Values from experiment

## FeSe0.8 (diamagnetic onset in magnetization)
Experimental results
superconducting temperature: 8 K

## Mo48Ru32B20 (amorphous)
Experimental results
superconducting temperature: 5.8 K

## K2AlC60 (fcc, nominal composition, from AlH3, under 1% Al present)
Experimental results
superconducting temperature: 14 K

## CaIr2 (Fd-3m, C15)
Experimental results
superconducting temperature: 6.2 K

## Mo (bulk, at one atmosphere)
Experimental results
superconducting temperature: 0.92 K

## Nb3Ga (cubic, synthesised at 5 GPa, 750 C)
Experimental results
superconducting temperature: 17 K

## Pr1.87Ce0.13CuO4 (electron-doped, slightly oxygen-deficient (O4-delta, delta unspecified))
Experimental results
superconducting temperature: 17 K

## Ba0.6K0.4BiO3 (cubic, approximate composition, highest Tc in the series)
Experimental results
superconducting temperature: 30 K